Experimental results

As measured, CdTe (film, absorber layer in CdTe/CdS solar cell) is found to have a band gap of 1.4 eV. LiZnP (half-Heusler) was studied experimentally, and its band gap equals 2.04 eV. Ag2S (orthorhombic) was studied experimentally, and its band gap equals 1.2 eV. As measured, BaSi2 (polycrystal, orthorhombic, resistivity vs temperature) is found to have a band gap of 1.3 eV. ZnSiP2 (I-42d, chalcopyrite, pseudodirect, lowest of three valence bands, polarized optical absorption, 77 K) was studied experimentally, and its band gap equals 2.15 eV. As measured, CuGaS2 (I-42d, chalcopyrite, direct, 298 K) is found to have a band gap of 2.5 eV. InP (0 K value of Varshni fit, 0 K) was studied experimentally, and its band gap equals 1.42 eV. KI (Fm-3m, rocksalt) was studied experimentally, and its band gap equals 6.0 eV. BN (indirect) was studied experimentally, and its band gap equals 6.0 eV. Cr2Ge2Te6 (at surface of bulk sample, scanning tunnelling spectroscopy, 77 K) was studied experimentally, and its band gap equals 0.86 eV. As measured, AlSb (cubic, indirect) is found to have a band gap of 1.6 eV. As measured, ZnS (P63mc, wurtzite) is found to have a band gap of 3.77 eV. As measured, FeSi2 (Cmce, film, β) is found to have a band gap of 0.8 eV. As measured, InN (low doping, approximate, 298 K) is found to have a band gap of 0.7 eV. Al0.3Ga0.7As was studied experimentally, and its band gap equals 1.86 eV. Bi2Te3 (300 K) was studied experimentally, and its band gap equals 0.15 eV. Ga0.5In0.5P (direct, lattice matched to GaAs) was studied experimentally, and its band gap equals 1.92 eV. PbS (direct, at L point, 298 K) was studied experimentally, and its band gap equals 0.42 eV. CuIn5Se8 (film, spray-pyrolysed) was studied experimentally, and its band gap equals 1.3 eV. As measured, SiC (P63mc, 4H, indirect, exciton energy gap (exciton binding energy not added), 4 K) is found to have a band gap of 3.26 eV. SiC (hexagonal, c = 1.5117 nm, 300 K) was studied experimentally, and its band gap equals 2.86 eV. Cs2MgSn3Se8 (orthorhombic) was studied experimentally, and its band gap equals 1.92 eV. Si3N4 (Fd-3m, γ, spinel) was studied experimentally, and its band gap equals 5.05 eV. As measured, BiTeBr is found to have a band gap of 0.54 eV. As measured, GaAs (film, 4.1e+20 carriers per cm³, p-type, heavily C-doped, narrowed gap with band tailing, photoluminescence low-energy edge, 298 K) is found to have a band gap of 1.29 eV. Cs2AgBiBr6 (Fm-3m, double perovskite, indirect) was studied experimentally, and its band gap equals 1.95 eV. VOCl (Pmmn) was studied experimentally, and its band gap equals 2.0 eV. Cs2Sn4S9 (orthorhombic) was studied experimentally, and its band gap equals 2.66 eV. As measured, SrTa2O6 (powder) is found to have a band gap of 4.4 eV. As measured, InAs (polycrystal, direct, n = 5e16 to 2.5e18 cm-3, photoconductivity, 300 K) is found to have a band gap of 0.34 eV. Kr (solid, between occupied and unoccupied single-particle bands) was studied experimentally, and its band gap equals 11.6 eV. As measured, C (diamond, bulk) is found to have a band gap of 5.5 eV.